Experimental results

Q: What density has been measured for K2Mg(SO4)2(H2O)4 (leonite)?
A: 2.23 g/cm³.

Q: What density has been measured for CaMgSi2O6 (C2/c, diopside (clinopyroxene))?
A: 3.279 g/cm³.

Task: give the experimental result for P3N3Cl6 (298 K).
Answer: density 1.98 g/cm³

Q: What density has been measured for NiTe1.2 (powder)?
A: 8.12 g/cm³.

Task: give the experimental result for As (metallic).
Answer: density 5.72 g/cm³

Task: give the experimental result for Ar (solid, 77 K).
Answer: density 1.65 g/cm³

Task: give the experimental result for Al2SiO5 (Pnma, sillimanite, from specific gravity).
Answer: density 3.23 g/cm³

Task: give the experimental result for Na2CaSiO4 (isometric).
Answer: density 2.79 g/cm³